Measured properties

As measured, CsVCl3 is found to have a melting point of 1084 °C.
As measured, Fe3P (incongruent) is found to have a melting point of 1166 °C.
As measured, MgAl2O4 (Fd-3m, spinel, approximate) is found to have a melting point of 2135 °C.
Li12Si7 (incongruent, peritectic) was studied experimentally, and its melting point equals 648 °C.